Experimental results

According to lab measurements, Se (rhombohedral) has a band gap of 1.9 eV.

According to lab measurements, InSb (F-43m, zincblende, direct, 0 K) has a band gap of 0.23 eV.

In the laboratory, InP (F-43m, zincblende, 0 K) shows a band gap of 1.42 eV.

According to lab measurements, CdSe (approximate value) has a band gap of 1.7 eV.